compound	refractive index (lab-measured)
CaMgSi2O6 (at 589 nm, diopside, greatest principal value)	1.7
NH4F (at 589 nm, solid, along c)	1.3
Cs2Ni(SO4)2(H2O)6 (at 589 nm, least principal value, 298 K)	1.5
Fe2(SO4)3(H2O)7 (at 589 nm, kornelite, natural mineral, greatest principal value)	1.6
C (diamond, CVD disc, millimetre waves near 170 GHz, 298 K)	2.4
Na6Mg(SO4)4 (at 589 nm, greatest principal value)	1.5
HCaAsO4(H2O) (at 589 nm, middle principal value)	1.6
PbCuSO4(OH)2 (P21/m, at 589 nm, linarite, greatest principal value)	1.9
BaF2 (high-frequency electronic limit, n infinity)	1.5
SnO2 (P42/mnm, at 589 nm, cassiterite, mean of the principal indices)	2
CaAl2Si2O8(H2O)4.5 (at 589 nm, gismondine, least principal value)	1.5
KFeSi3O8 (at 589 nm, iron-sanidine, least principal value)	1.6
(UO2SO4)2(H2SO4)(H2O)5 (Pnnm, middle principal value)	1.6
Sn (at 527 nm)	1
Rb2Zn(SO4)2(H2O)6 (at 656 nm, monoclinic, middle principal value)	1.5
KNbO3 (at 1064.2 nm, greatest principal value)	2.3
Mn3O4 (at 589 nm, hausmannite, least principal value)	2.1
BaHPO4 (at 589 nm, middle principal value)	1.6
MgO (at 500 nm)	1.7
Ge (at 1600 nm)	4.2
CaCO3 (R-3c, at 450 nm, calcite, in the basal plane)	1.7
(ZrO2)0.855(Gd2O3)0.145	2.1
Na2CO3(H2O)10 (at 589 nm, soda (natron), middle principal value)	1.4
CaSO4(H2O)0.5 (at 589 nm, β-hemihydrate, least principal value)	1.6